In the laboratory, UCu5 (F-43m, AuBe5 type, Curie-Weiss fit 100-800 K) shows a Curie-Weiss temperature of -260 K.

In the laboratory, GdN (Fm-3m, ceramic, B1, sintered powder) shows a Curie-Weiss temperature of 60 K.